Measured properties

When Na4SiO4 is measured, the unit cell is a = 5.576 Å, b = 5.576 Å, c = 8.393 Å.
When Al3.2Cu7.8Gd (I41/amd, BaCd11 type) is measured, the unit cell is a = 10.269 Å, c = 6.605 Å.
Researchers measured Ba5Ir1.5Ru1.5O12 (orthorhombic, Pnma) and found that its unit cell is a = 10.853 Å, b = 5.897 Å, c = 19.819 Å.
When Na2Al2Si3O10(H2O)2 (natrolite) is measured, the unit cell is a = 18.295 Å, b = 18.615 Å, c = 6.603 Å.
Researchers measured PbHfS3 (orthorhombic) and found that its unit cell is a = 8.988 Å.
Researchers measured Sr8Ga11.95Si34.05 (Pm-3n, powder, type I clathrate, 298 K) and found that its unit cell is a = 10.423 Å.
When Be2(BO3)(OH)(H2O) (P3, berborite, 1T) is measured, the unit cell is a = 4.434 Å, c = 5.334 Å.
When LiAlSi2O6 (P6222, β-quartz type) is measured, the unit cell is a = 5.226 Å, c = 5.465 Å.
When Fe0.557Ni0.443 (powder, γ, 1937 angstrom scale, probably kX units, 288 K) is measured, the unit cell is a = 3.586 Å.
When CaSO4(H2O)2 (gypsum, I2/a cell) is measured, the unit cell is a = 5.679 Å.
Researchers measured EuCe2Se4 (I-43d, Th3P4 type) and found that its unit cell is a = 9.025 Å.
When PuPO4 (monazite) is measured, the unit cell is a = 6.764 Å, b = 6.998 Å, c = 6.454 Å.
When Tl2CdNi(NO2)6 (J2_1 or related structure) is measured, the unit cell is a = 10.37 Å.
When Ga (orthorhombic, 298 K) is measured, the unit cell is a = 4.51 Å.
Researchers measured Fe2(SO4)3(H2O)7.25 (kornelite) and found that its unit cell is a = 14.3 Å, b = 20.12 Å, c = 5.425 Å.
When Cu6Fe2SnS8 (mawsonite, tetragonal, larger tetragonal cell, a = 1074.5 pm) is measured, the unit cell is c = 10.711 Å.
Researchers measured CeK(WO4)2 (I41/a, scheelite type) and found that its unit cell is a = 5.39 Å, c = 11.94 Å.
When Bi2Sr2CuO6 (2201, orthorhombic subcell of modulated structure, 298 K) is measured, the unit cell is a = 5.41 Å, b = 5.43 Å, c = 24.6 Å.
Researchers measured FeSb2O4 (P42/mbc, schafarzikite, natural mineral) and found that its unit cell is a = 8.59 Å, c = 5.913 Å.
When NaTmF4 (P-6, hexagonal, low-temperature) is measured, the unit cell is a = 5.953 Å, c = 3.494 Å.
When P4O6 (monoclinic) is measured, the unit cell is a = 6.422 Å, b = 7.877 Å, c = 6.786 Å.
Researchers measured La0.7Ca0.3MnO3 (film, pseudocubic, a-axis oriented film on MgO(100)) and found that its unit cell is a = 3.86 Å.
When YB2 (P6/mmm, AlB2 type) is measured, the unit cell is a = 3.29 Å, c = 3.835 Å.
When Nb2O5 (T, orthorhombic) is measured, the unit cell is a = 6.17 Å.
When SiO2 (P6222, β-quartz, high-temperature phase, listed with 575 C) is measured, the unit cell is a = 4.997 Å, c = 5.458 Å.
When RaF2 (Fm-3m, fluorite type (C1)) is measured, the unit cell is a = 6.381 Å.
When ZnS (F-43m, zincblende) is measured, the unit cell is a = 5.39 Å.
Researchers measured Ba7.96Ga15.48In0.46Sn30.06 (I-43m, 3.2e+19 carriers per cm³, type-VIII clathrate, n-type, 300 K) and found that its unit cell is a = 11.622 Å.
When CoGe1.5Se1.5 (rhombohedral, hexagonal setting) is measured, the unit cell is a = 11.73 Å, c = 14.411 Å.
Researchers measured (NH4)2KCrF6 (Fm-3m, cubic elpasolite) and found that its unit cell is a = 8.898 Å.
When La1.86Sr1.14Cu2O5.97 (Sr3Ti2O7 type, tetragonal, quenched in air) is measured, the unit cell is c = 19.956 Å.
Researchers measured Pr1.11Fe4B4 (commensurate superstructure cell, 298 K) and found that its unit cell is c = 74.21 Å.